{"formula": "ZnO (P63mc, wurtzite, low temperature)", "source": "measured", "unit cell": "a = 3.248 Å, c = 5.204 Å"}
{"formula": "B13O2 (R-3m, B4C type, rhombohedral, hexagonal axes; originally described as B7O)", "source": "measured", "unit cell": "a = 5.37 Å, c = 12.31 Å"}
{"formula": "FeSe (P4/nmm, PH4I type (B10), 43.8 at% Se)", "source": "measured", "unit cell": "a = 3.77 Å, c = 5.52 Å"}
{"formula": "Nd1.5Gd0.5Fe16Co (R-3m, powder, Th2Zn17 type, 298 K)", "source": "measured", "unit cell": "a = 8.548 Å, c = 12.47 Å"}
{"formula": "RbSH (Fm-3m, beta (NaCl type), high-temperature phase)", "source": "measured", "unit cell": "a = 6.92 Å"}
{"formula": "Hg0.5Bi0.5Sr2Ca0.65Y0.35Cu2O6 (1212)", "source": "measured", "unit cell": "a = 3.795 Å, c = 12.036 Å"}
{"formula": "FeS2 (marcasite)", "source": "measured", "unit cell": "a = 4.445 Å, b = 5.425 Å, c = 3.388 Å"}
{"formula": "Pt2.2Y (Fd-3m, C15)", "source": "measured", "unit cell": "a = 7.576 Å"}
{"formula": "Pb2As2S5 (dufrénoysite)", "source": "measured", "unit cell": "c = 8.37 Å"}
{"formula": "H2O (P63/mmc, ice I (hexagonal), 98 K)", "source": "measured", "unit cell": "a = 4.48 Å, c = 7.31 Å"}
{"formula": "TbNiIn (powder, 300 K)", "source": "measured", "unit cell": "a = 7.39 Å, c = 3.77 Å"}
{"formula": "S (gamma monoclinic)", "source": "measured", "unit cell": "a = 13.96 Å, b = 13.16 Å, c = 9.29 Å"}
{"formula": "As0.98Sb0.02Cu0.17Hg0.74Tl0.01Zn0.14S2.01 (I-43m, galkhaite)", "source": "measured", "unit cell": "a = 10.422 Å"}
{"formula": "Cr2B (tetragonal)", "source": "measured", "unit cell": "a = 5.18 Å, c = 4.31 Å"}
{"formula": "Gd3Y3Fe23H17 (Fm-3m, powder, Th6Mn23 type)", "source": "measured", "unit cell": "a = 12.559 Å"}
{"formula": "Cd2SnO4 (orthorhombic)", "source": "measured", "unit cell": "a = 5.568 Å, b = 9.887 Å"}
{"formula": "Na3Pb2(SO4)3Cl (hexagonal, 298 K)", "source": "measured", "unit cell": "a = 9.8 Å, c = 7.1 Å"}
{"formula": "Zn(OH)Cl (approximate value)", "source": "measured", "unit cell": "a = 5.86 Å, b = 6.58 Å, c = 11.33 Å"}
{"formula": "CuAl2 (θ, tetragonal)", "source": "measured", "unit cell": "a = 6.054 Å, c = 4.894 Å"}
{"formula": "Ce0.08Zr0.92O2 (ceramic, monoclinic, isothermal product, 4 h at 400 C; nominal composition)", "source": "measured", "unit cell": "a = 5.169 Å, b = 5.23 Å, c = 5.329 Å"}
{"formula": "Ge0.1Na0.9Sb0.9Te1.9 (cubic, metastable, quenched)", "source": "measured", "unit cell": "a = 6.304 Å"}
{"formula": "LiH (Fm-3m, rock-salt, deuteride, 6LiD isotopic composition, 235 K)", "source": "measured", "unit cell": "a = 4.061 Å"}
{"formula": "Tl2Co2(SO4)3 (P213, langbeinite)", "source": "measured", "unit cell": "a = 10.033 Å"}
{"formula": "Ag3Pb2Sb3S8 (diaphorite, orthorhombic)", "source": "measured", "unit cell": "a = 15.83 Å"}